Laboratory data

Ti (commercial purity) by measurement -> linear thermal expansion coefficient 8.4 10⁻⁶/K
KH2PO4 (in the basal plane, 300 K) by measurement -> linear thermal expansion coefficient 27 10⁻⁶/K
Ta16W18O94 (298 K) by measurement -> linear thermal expansion coefficient -5 10⁻⁶/K
Sm2S3 (I-43d, γ, Th3P4-defect structure) by measurement -> linear thermal expansion coefficient 11 10⁻⁶/K
Rh (fcc, 298 K) by measurement -> linear thermal expansion coefficient 8.4 10⁻⁶/K
Be (polycrystal, commercial-purity bar, 298 K) by measurement -> linear thermal expansion coefficient 12 10⁻⁶/K
BeO (ceramic, typical value) by measurement -> linear thermal expansion coefficient 8 10⁻⁶/K
W (polycrystal, 300 to 1273 K) by measurement -> linear thermal expansion coefficient 4.7 10⁻⁶/K
PuO2 (373 K) by measurement -> linear thermal expansion coefficient 8.1 10⁻⁶/K
Nb2O5 (ceramic, sintered, 298 K) by measurement -> linear thermal expansion coefficient -2 10⁻⁶/K
YB6 (cubic) by measurement -> linear thermal expansion coefficient 6.1 10⁻⁶/K
Al6Si2O13 (mullite, along a, 573 to 1273 K) by measurement -> linear thermal expansion coefficient 4.1 10⁻⁶/K
FeCr2O4 (chromite, 298 to 1273 K) by measurement -> linear thermal expansion coefficient 8.9 10⁻⁶/K
Au (273 to 373 K) by measurement -> linear thermal expansion coefficient 15 10⁻⁶/K
PbTe (200 K) by measurement -> linear thermal expansion coefficient 20 10⁻⁶/K
Si3N4 (ceramic, typical of reaction-bonded and hot-pressed, 298 to 773 K) by measurement -> linear thermal expansion coefficient 2.7 10⁻⁶/K
Au (mean from 0 °C, 273.15 to 373.15 K) by measurement -> linear thermal expansion coefficient 14 10⁻⁶/K
Zr97Y6O203 (ceramic, tetragonal, 3 mol% Y2O3) by measurement -> linear thermal expansion coefficient 9 10⁻⁶/K
As (along a) by measurement -> linear thermal expansion coefficient -2 10⁻⁶/K
SrTiO3 by measurement -> linear thermal expansion coefficient 9 10⁻⁶/K
Cr7C3 (CVD coating material, 298 K) by measurement -> linear thermal expansion coefficient 10 10⁻⁶/K
EuB6 (300 K) by measurement -> linear thermal expansion coefficient 6.9 10⁻⁶/K
Pr (α, average over range, 100 to 1073 K) by measurement -> linear thermal expansion coefficient 6.5 10⁻⁶/K
Sn (along c, 12 K) by measurement -> linear thermal expansion coefficient 2.8 10⁻⁶/K
AgCl (713 K) by measurement -> linear thermal expansion coefficient 82 10⁻⁶/K
(Mo0.52Nb0.48)5Si3 (I4/mcm, powder, W5Si3 type, along a, 293 to 773 K) by measurement -> linear thermal expansion coefficient 8.6 10⁻⁶/K
Si3N4 (ceramic, hot-pressed with 1 wt% magnesia, 298 to 1273 K) by measurement -> linear thermal expansion coefficient 3.5 10⁻⁶/K
SrCrSn(PO4)3 (R-3, polycrystal, NZP type, bulk sample, 298 to 1073 K) by measurement -> linear thermal expansion coefficient 12 10⁻⁶/K
ZrC (273 to 2048 K) by measurement -> linear thermal expansion coefficient 7 10⁻⁶/K
NiAl (873 K) by measurement -> linear thermal expansion coefficient 13 10⁻⁶/K
CaF2 (Fm-3m, fluorite, 157.3 K) by measurement -> linear thermal expansion coefficient 13 10⁻⁶/K
Co (hcp, 298 K) by measurement -> linear thermal expansion coefficient 14 10⁻⁶/K